Experiments find that (ZrO2)0.855(Gd2O3)0.145 has a refractive index of 2.14. Experiments find that Ca3Al2SO4(OH)2F8(H2O)2 (C2/c, at 589 nm, creedite, least principal value) has a refractive index of 1.463. Experiments find that Cr2O3 (at 589 nm, 298 K) has a refractive index of 2.551. Experiments find that KH2PO4 (at 2000 nm, in air, along c) has a refractive index of 1.45.